composition	magnetic order (experimental)
Tb2PdSi3	antiferromagnetic
La2CuO4 (three-dimensional ordering of Cu moments)	antiferromagnetic
Y0.25La0.75TiO3	antiferromagnetic
Ru0.12Rh0.08Mn0.8 (film)	antiferromagnetic
LaSr2Mn2O7 (A-type, largely replaces charge/orbital-ordered phase by 100 K)	antiferromagnetic
Rb2Co0.85Mg0.15F4 (zero applied field)	antiferromagnetic
K2ReBr6	antiferromagnetic
BaFe12O19 (P63/mmc, magnetoplumbite)	ferrimagnetic
FeF2 (P42/mnm, rutile, spins along c, no canting)	antiferromagnetic
Nd0.5Bi0.5MnO3 (Pnma, orthorhombic perovskite)	antiferromagnetic
Fe2O3 (α, canted)	antiferromagnetic
CePtSn (TiNiSi type)	antiferromagnetic
ErMo6Se8 (Chevrel)	antiferromagnetic
Ce (β (dhcp))	antiferromagnetic
Li3Ni2BiO6 (C2/m, polycrystal)	antiferromagnetic
FeBr2 (2 K)	antiferromagnetic
UO2 (fluorite)	antiferromagnetic
Pb0.25Sn0.72Mn0.03Te (only above critical hole concentration; essentially paramagnetic below it)	ferromagnetic
Pt3Cr	ferrimagnetic
LuMn2Si2	antiferromagnetic
Mn (complex magnetic structure)	antiferromagnetic
URhGe (Pnma, powder, TiNiSi type, non-collinear, moments in ac-plane)	ferromagnetic
UPd2Al3 (coexists with superconductivity)	antiferromagnetic
CoPS3 (C2/m, monoclinic)	antiferromagnetic
LaVO3 (C-type, ferromagnetically stacked planes with antiferromagnetic order within each)	antiferromagnetic
Cu2AlMn (Heusler alloy, approximate composition)	ferromagnetic
Cu2MnGe (Heusler)	ferromagnetic
CeIr(In0.925Cd0.075)5	antiferromagnetic
DyBa2Cu3O6.9 (rare-earth sublattice, superconducting, oxygen content approximate)	antiferromagnetic
CrBr3 (hexagonal)	ferromagnetic
YbCo2Si2	antiferromagnetic
NiO (stoichiometric, 298 K)	antiferromagnetic